{"formula": "CsB3O5 (d14)", "source": "experimental", "second-harmonic coefficient [pm/V]": 0.863}